Table 3. Forbidden gap of some solids
Material	Eg (eV)
K2Cu2Sn2Se6	1.04
NbNi2Sn	0